Experimental results

Researchers measured U4O9 (298 K) and found that its formation enthalpy is -1078.8 kcal/mol. When H2SeO4 (298 K) is measured, the formation enthalpy is -128.6 kcal/mol. When Ba(CN)2(H2O) (298 K) is measured, the formation enthalpy is -120.1 kcal/mol. Researchers measured CaAl2Si2O8 (anorthite, 298 K) and found that its formation enthalpy is -983.6 kcal/mol. Researchers measured BiF3 (298 K) and found that its formation enthalpy is -217.6 kcal/mol. Researchers measured Y(OH)3 (298 K) and found that its formation enthalpy is -339.5 kcal/mol. Researchers measured N2O3(SO3)2 (298 K) and found that its formation enthalpy is -253 kcal/mol. Researchers measured PrO1.71 (bcc, 298 K) and found that its formation enthalpy is -223.5 kcal/mol. Researchers measured TiH1.851 (298.15 K) and found that its formation enthalpy is -28.7 kcal/mol. When SnI2 is measured, the formation enthalpy is -34 kcal/mol. Researchers measured U3Si5 (298 K) and found that its formation enthalpy is -84.7 kcal/mol. When Cr2O3(H2O)3 (298 K) is measured, the formation enthalpy is -519 kcal/mol. Researchers measured NH4Cl (sal ammoniac) and found that its formation enthalpy is -75.2 kcal/mol. When HgCl2 (298 K) is measured, the formation enthalpy is -54.55 kcal/mol. When CdSiO3 (298 K) is measured, the formation enthalpy is -284.5 kcal/mol. Researchers measured KI (NaCl type, 298 K) and found that its formation enthalpy is -78.3 kcal/mol.